Reported measurements

By experiment, one obtains for BaBr2 a melting point of 1123 K.

By experiment, one obtains for Y3Al5O12 (Ia-3d, garnet) a melting point of 2200 K.

By experiment, one obtains for TeI4 a melting point of 553.15 K.

Measurements on H2 (hcp) yield a melting point of 13.66 K.

By experiment, one obtains for KF(HF)2 (approximate) a melting point of 345 K.

Measurements on LaCl3 yield a melting point of 1131 K.

By experiment, one obtains for BiF5 a melting point of 427.15 K.

By experiment, one obtains for ZrO2 a melting point of 2961 K.

Measurements on NH4HF2 (solid) yield a melting point of 398 K.

By experiment, one obtains for ErI3 a melting point of 1287 K.

By experiment, one obtains for RbCl (I) a melting point of 990.5 K.

Measurements on U0.025Zr0.975C0.958 (ceramic) yield a melting point of 3200 K.

Measurements on Se (gray, hexagonal) yield a melting point of 493 K.

Measurements on NaNO3 yield a melting point of 579.7 K.

Measurements on K yield a melting point of 336.4 K.

By experiment, one obtains for CdGeAs2 a melting point of 973 K.

Measurements on In2Te3 yield a melting point of 940 K.

By experiment, one obtains for CoSb3 (skutterudite) a melting point of 1123 K.

Measurements on EuB6 (complex melting behaviour) yield a melting point of 2800 K.

By experiment, one obtains for PbMoO4 (I41/a, scheelite) a melting point of 1333 K.

Measurements on Mn3Si yield a melting point of 1348 K.

By experiment, one obtains for Ti2O3 (s-B) a melting point of 2112 K.

By experiment, one obtains for SnSe2 (congruent) a melting point of 929 K.

Measurements on FeCl3 yield a melting point of 578 K.